Reported measurements

formula, source, density [g/cm³]
KCl (sylvite), experimental, 2